Reported measurements

Experiments find that La1.7Sm0.1Sr0.2CuO4 (onset, oxygen content 4-y) has a superconducting temperature of 32 K.
Experiments find that YBa2(Cu0.99Ni0.01)4O8 (ceramic, 124 phase, resistive onset, nominal composition) has a superconducting temperature of 75.5 K.
Experiment gives MgB2 (high-purity wire segments, residual resistivity ratio about 25) a superconducting temperature of 39.5 K.
Experiments find that Ru (hcp) has a superconducting temperature of 0.47 K.
Experiments find that Al (polycrystal, 5 um diameter wire) has a superconducting temperature of 1.14 K.
Experiments find that TmBaSrCu3O7 has a superconducting temperature of 88 K.
Experiments find that Tl2Ba2Ca3Cu4O12 (I4/mmm, tetragonal Tl-2234) has a superconducting temperature of 114 K.
Experiments find that YBa2Cu3O7 (oxygen-deficient O7-delta, delta not stated; transition width 2 K) has a superconducting temperature of 90 K.
Experiments find that YBa2Cu3O7 (film, oxygen 7-δ, near optimal doping, on LaAlO3) has a superconducting temperature of 89.5 K.
Experiment gives B2OsSc (B2LuRu type) a superconducting temperature of 1.34 K.
Experiment gives InSn a superconducting temperature of 7.3 K.
Experiments find that YBa2Cu3O7 (overdoped, zero field) has a superconducting temperature of 87.5 K.
Experiments find that YBa2Cu3O6.94 has a superconducting temperature of 91.2 K.
Experiment gives In0.6Pb0.4 a superconducting temperature of 6.36 K.
Experiment gives Hf10Pt10Re60Ta10W10 (I-43m) a superconducting temperature of 4.4 K.
Experiments find that VMo6S8 (Chevrel phase) has a superconducting temperature of 8.2 K.
Experiment gives V3Si a superconducting temperature of 17.4 K.
Experiments find that UBe13 (polycrystal, annealed 5 days at 950 C) has a superconducting temperature of 0.83 K.
Experiments find that Y0.88Ca0.12Ba2Cu3O6.793 has a superconducting temperature of 82 K.
Experiment gives Nb3Se4 a superconducting temperature of 1.61 K.
Experiments find that DyBa2Cu3O7 (orthorhombic, oxygen content 7-x) has a superconducting temperature of 91.8 K.
Experiments find that Hg (β) has a superconducting temperature of 3.9 K.
Experiments find that Bi2Sr2CaCu2O8 (n=2, approximate, zero resistance) has a superconducting temperature of 85 K.
Experiment gives MgB2 (P6/mmm, film, AlB2 type, approximate, maximum, pulsed laser deposited film) a superconducting temperature of 38 K.